Experimental results

CaSO4 (at 589 nm, anhydrite, single listed index) was studied experimentally, and its refractive index equals 1.575.

YB(OH)4CO3 (Pbca, at 589 nm, moydite-(Y), least principal value) was studied experimentally, and its refractive index equals 1.588.

SiO2 (at 60 nm) was studied experimentally, and its refractive index equals 0.79.

CuSO4(H2O)5 (at 589 nm, chalcanthite) was studied experimentally, and its refractive index equals 1.5368.

As measured, Os (polycrystal, at 12398 nm) is found to have a refractive index of 4.08.

As measured, Na6(SO4)2CO3 (at 589 nm, greatest principal value) is found to have a refractive index of 1.492.

As measured, ZnO (at 1600 nm, along c, 298 K) is found to have a refractive index of 1.9402.

Ca2SiO4 (at 589 nm, γ (shannonite), middle principal value) was studied experimentally, and its refractive index equals 1.645.

As measured, Al6Si2O13 (at 589 nm, mullite, average over directions) is found to have a refractive index of 1.64.

SrCl2(H2O)6 (at 589 nm, least principal value) was studied experimentally, and its refractive index equals 1.4857.

AlN (P63mc, wurtzite) was studied experimentally, and its refractive index equals 2.15.

SiO2 (at 589 nm, low-temperature quartz, along c) was studied experimentally, and its refractive index equals 1.553.

As measured, RbI (at 750 nm, cubic) is found to have a refractive index of 1.633.

C (amorphous, film, at 632 nm, diamond-like carbon, laser-ablated from graphite, 308 nm, 1.25e8 W/cm2) was studied experimentally, and its refractive index equals 2.4.

Ag (film, at 400 nm, evaporated on glass, annealed or aged) was studied experimentally, and its refractive index equals 0.075.

ZrSiO4 (at 589 nm, zircon, least principal value) was studied experimentally, and its refractive index equals 1.93.